Reported measurements

## GaAs (n-type, with Pt)
Lab-measured results
Schottky barrier for electrons: 0.98 eV

## ZnO ((0001) face, chemically cleaned, air-exposed, with Au)
Lab-measured results
Schottky barrier for electrons: 0.71 eV

## Ge ((111) face, mean of many contacts, n-type Sb-doped 2.5e15 cm-3, with Pd, 298 K)
Lab-measured results
Schottky barrier for electrons: 0.463 eV

## Hg0.3Cd0.7Te ((111) face, Br:HBr etched surface, with Pd, 293 K)
Lab-measured results
Schottky barrier for electrons: 0.69 eV

## Al0.48In0.52As (n-type, Ti/Pt/Au contact stack, with Ti)
Lab-measured results
Schottky barrier for electrons: 0.655 eV

## SiC (4H, n-type, Si-face, with Ni)
Lab-measured results
Schottky barrier for electrons: 1.69 eV

## Si (lightly doped n-type, with Nb)
Lab-measured results
Schottky barrier for electrons: 0.59 eV

## TiO2 (film, approximate, after annealing in air at 250 C, with Ag)
Lab-measured results
Schottky barrier for electrons: 0.9 eV

## BaHf0.5Ti0.5O3 (amorphous, film, optical gap minus valence band offset, with TiN)
Lab-measured results
Schottky barrier for electrons: 1.2 eV

## SiC (P63mc, 4H, mean barrier, annealed at 700 C, with Ni, 98 to 473 K)
Lab-measured results
Schottky barrier for electrons: 1.69 eV

## CdTe (n-type; average where reported values spread, with Pb, 300 K)
Lab-measured results
Schottky barrier for electrons: 0.68 eV

## GaAs (film, 1e+16 carriers per cm³, MOCVD-grown GaAs, metal deposited in UHV, with Ni)
Lab-measured results
Schottky barrier for electrons: 0.83 eV

## Ga2O3 (β, Ni/Au contact on Si-doped epitaxial layer, with Ni, 298 K)
Lab-measured results
Schottky barrier for electrons: 1.07 eV

## GaAs (2e+17 carriers per cm³, n-type, oxide removed in sealed N2, ideality 1.13, with Pt)
Lab-measured results
Schottky barrier for electrons: 0.98 eV

## Ga2O3 (C2/m, film, β, n-type HVPE epilayer, before irradiation, ideality factor 1.13-1.21, with Ni, 300 K)
Lab-measured results
Schottky barrier for electrons: 1.09 eV

## SiC (P63mc, 6H, after sintering up to 750 C, with Pt)
Lab-measured results
Schottky barrier for electrons: 1.26 eV

## SiC (n-type, highest reported value, with Al, 300 K)
Lab-measured results
Schottky barrier for electrons: 1.3 eV

## SiC (4H, n-type epitaxial drift layer, with Ni)
Lab-measured results
Schottky barrier for electrons: 1.7 eV

## GaAs (contact codeposited in UHV, with CoGa)
Lab-measured results
Schottky barrier for electrons: 0.76 eV

## SiC (4H, n-type, Si-face, with Ti)
Lab-measured results
Schottky barrier for electrons: 1.12 eV

## GaAs (n-type, CE surface, with Al, 300 K)
Lab-measured results
Schottky barrier for electrons: 0.84 eV

## GaP ((-1-1-1) face, n-type, chemically etched surface, with Au, 300 K)
Lab-measured results
Schottky barrier for electrons: 1.17 eV

## Si ((111) face, n-type, not corrected for image-force lowering, with Au)
Lab-measured results
Schottky barrier for electrons: 0.78 eV

## Si (n-type, with RhSi)
Lab-measured results
Schottky barrier for electrons: 0.69 eV

## Al0.09Ga0.91N (film, Ni/Au contact, as-deposited, apparent barrier, ideality factor 2.35, with Ni)
Lab-measured results
Schottky barrier for electrons: 0.833 eV

## Si (n-type, ideality factor 1.00, with W, 300 K)
Lab-measured results
Schottky barrier for electrons: 0.68 eV

## ZnO ((000-1) face, chemically cleaned, air-exposed, ideality factor 1.2, with Pt)
Lab-measured results
Schottky barrier for electrons: 0.68 eV

## GaAs ((110) face, n-type, CE surface, with Au, 300 K)
Lab-measured results
Schottky barrier for electrons: 0.89 eV

## SiC (P63mc, film, 2e+15 carriers per cm³, 6H, n-type (N-doped), Si face, carriers = Nd-Na, with Au)
Lab-measured results
Schottky barrier for electrons: 1.52 eV

## Si (with W)
Lab-measured results
Schottky barrier for electrons: 0.65 eV

## Si (with Pt2Si)
Lab-measured results
Schottky barrier for electrons: 0.78 eV

## Si (with RhSi)
Lab-measured results
Schottky barrier for electrons: 0.69 eV